Values from experiment

Experiment gives BaHI (P4/nmm, PbFCl type) a melting point of 770 °C.